Reported measurements

Q: What unit cell has been measured for Cr5Si3 (P63/mcm, hexagonal, stabilized by carbon, nitrogen or oxygen)?
A: a = 6.98 Å, c = 4.72 Å.

Task: give the experimental result for Co64V15Si9Al12 (Fm-3m, powder, L2_1, 298 K).
Answer: unit cell a = 5.7 Å

Task: give the experimental result for HoP5O14 (orthorhombic III).
Answer: unit cell a = 8.73 Å, b = 8.93 Å, c = 12.71 Å

Q: What unit cell has been measured for Co2Ge3Te3 (rhombohedral, hexagonal setting, 293 K)?
A: a = 12.33 Å, c = 15.1 Å.

Q: What unit cell has been measured for Mo2C (close-packed hexagonal)?
A: a = 3 Å, c = 4.72 Å.

Task: give the experimental result for BiP5O14 (type I).
Answer: unit cell a = 13.06 Å, b = 9.02 Å, c = 8.77 Å

Task: give the experimental result for TiCo2O4 (Fd-3m, H1_1 (spinel type)).
Answer: unit cell a = 8.44 Å

Q: What unit cell has been measured for P (oC8)?
A: a = 3.32 Å.

Q: What unit cell has been measured for Gd4Si3S12 (rhombohedral)?
A: a = 18.89 Å, c = 7.78 Å.

Task: give the experimental result for GdInAu (P-62m, powder, Fe2P type).
Answer: unit cell a = 7.7 Å

Q: What unit cell has been measured for MnS2 (cubic)?
A: a = 6.1 Å.

Task: give the experimental result for IrNb3 (Pm-3n, A15).
Answer: unit cell a = 5.14 Å

Task: give the experimental result for RbC60 (Fm-3m, fcc rocksalt structure, 473 K).
Answer: unit cell a = 14.08 Å

Task: give the experimental result for HgSe (cubic).
Answer: unit cell a = 6.08 Å

Task: give the experimental result for RbMnF4 (TlAlF4-related).
Answer: unit cell a = 7.77 Å, b = 7.81 Å

Q: What unit cell has been measured for Ta5Ge3 (P63/mcm, D8_8)?
A: a = 7.58 Å.

Q: What unit cell has been measured for ErAuCu4 (F-43m, powder, AuBe5 type, annealed at 500 C, value read from a graph, 298 K)?
A: a = 7.08 Å.

Q: What unit cell has been measured for CuZn3 (film, ε, in cold-sprayed Cu-Zn coating, 270 C air)?
A: a = 2.76 Å, c = 4.3 Å.

Task: give the experimental result for Cu4Ti (orthorhombic).
Answer: unit cell a = 4.53 Å, b = 4.34 Å, c = 12.93 Å

Q: What unit cell has been measured for NbBe12?
A: a = 7.36 Å, c = 4.25 Å.

Task: give the experimental result for NdN (Fm-3m, NaCl type).
Answer: unit cell a = 5.13 Å

Q: What unit cell has been measured for GdNi0.7Ge1.3 (P6/mmm, AlB2 type)?
A: a = 4.11 Å, c = 4.03 Å.

Q: What unit cell has been measured for SmCo2B2 (I4/mmm, 298 K)?
A: a = 3.56 Å.

Task: give the experimental result for Hf3Cu2Zn (Fd-3m, eta (unfilled Ti2Ni type)).
Answer: unit cell a = 11.84 Å